| Crystal | Energy gap (eV) |
|---|---|
| Pb4SeBr6 | 1.6 |
| Pb9Sb8S21 | 1.5 |